Reported measurements

AlSb (indirect, 4 K) was studied experimentally, and its band gap equals 1.68 eV.
As measured, Zn2NF is found to have a band gap of 2.8 eV.